Values from experiment

When Au (conductivity, ideal phonon-limited part, 300 K) is measured, the resistivity is 2.2 μΩ cm.
Researchers measured Zr (P63/mmc, hcp, 298 K) and found that its resistivity is 45 μΩ cm.
Researchers measured NiSi (bulk material, depends strongly on preparation) and found that its resistivity is 20 μΩ cm.
When Cu (defect contribution subtracted, 298 K) is measured, the resistivity is 1.7 μΩ cm.
When Cu (293 K) is measured, the resistivity is 1.8 μΩ cm.
Researchers measured ThC (cubic) and found that its resistivity is 25 μΩ cm.
When Cu0.683Ni0.317 (70 wt% Cu, 300 K) is measured, the resistivity is 37 μΩ cm.
When Cu0.626Pd0.374 (polycrystal, 293 K) is measured, the resistivity is 28 μΩ cm.
Researchers measured Ni (polycrystal, soft, annealed at 900 C in H2, purity above 98%) and found that its resistivity is 7 μΩ cm.
When Au2Al is measured, the resistivity is 13 μΩ cm.
When Er (ideal, residual resistivity subtracted, 80 K) is measured, the resistivity is 39 μΩ cm.
When Cu (electrical conductivity) is measured, the resistivity is 1.8 μΩ cm.
When TiSi2 is measured, the resistivity is 16 μΩ cm.
Researchers measured Sc (ideal, residual resistivity subtracted, 273 K) and found that its resistivity is 43 μΩ cm.
Researchers measured Al (polycrystal, conductivity, >99.5% pure, annealed, 298 K) and found that its resistivity is 2.8 μΩ cm.
When Sn (β, 373 K) is measured, the resistivity is 16 μΩ cm.
Researchers measured Be (conductivity, rounded to one figure) and found that its resistivity is 3.3 μΩ cm.
When Ti (ideal part, residual resistivity subtracted, 77 K) is measured, the resistivity is 4 μΩ cm.
When Pt0.871Cr0.129 (3.8 wt% Cr alloy, 298 K) is measured, the resistivity is 65 μΩ cm.
When Cu (electrical conductivity, 273 K) is measured, the resistivity is 1.5 μΩ cm.
Researchers measured Cu0.989Ni0.011 (99 wt% Cu, 273 K) and found that its resistivity is 2.7 μΩ cm.
When Gd (P63/mmc, polycrystal, hcp, residual resistivity subtracted, 295 K) is measured, the resistivity is 134 μΩ cm.
When Pt (ideal, residual resistivity subtracted, 295 K) is measured, the resistivity is 10 μΩ cm.
Researchers measured Al (99.5% Al, soft, 293 K) and found that its resistivity is 2.8 μΩ cm.
Researchers measured Ag0.890Al0.110 (3 wt% Al, homogeneous solid solution, 273 K) and found that its resistivity is 15 μΩ cm.
Researchers measured TiN and found that its resistivity is 50 μΩ cm.
When Dy (ideal, residual resistivity subtracted, 250 K) is measured, the resistivity is 85 μΩ cm.
Researchers measured Bi (printed as electrical conductivity, 273 K) and found that its resistivity is 108 μΩ cm.
When Bi (R-3m, α, rhombohedral, 293 K) is measured, the resistivity is 120 μΩ cm.
When W (600 K) is measured, the resistivity is 13 μΩ cm.
Researchers measured Cu (fcc, fully cold worked, 293 K) and found that its resistivity is 1.8 μΩ cm.
When Sb is measured, the resistivity is 50 μΩ cm.